formula & method & activation energy of diffusion [eV] \\
\hline
MgO (Fm-3m, rocksalt, for O) & experiment & 3.45 \\
Nb (deuterium, dilute, for D) & experiment & 0.127 \\